Experimental results

Task: give the experimental result for Pr (β bcc).
Answer: melting point 931 °C

Task: give the experimental result for Ti2O3 (R-3c, corundum).
Answer: melting point 1842 °C

Q: What melting point has been measured for Be (approximate value)?
A: 1280 °C.

Q: What melting point has been measured for Nb (Im-3m, bcc)?
A: 2468 °C.

Q: What melting point has been measured for Ag2SnSe3?
A: 490 °C.

Task: give the experimental result for FeSb2.
Answer: melting point 728 °C

Q: What melting point has been measured for KCl (sylvite)?
A: 772 °C.

Q: What melting point has been measured for ZrBe5 (incongruent)?
A: 1475 °C.

Q: What melting point has been measured for Ba3BiB3O9 (incongruent, liquidus at 865 C)?
A: 827 °C.

Task: give the experimental result for Ge3H8.
Answer: melting point -105 °C

Task: give the experimental result for Zr(BH4)4.
Answer: melting point 29 °C

Task: give the experimental result for MgZrSiO5.
Answer: melting point 1793 °C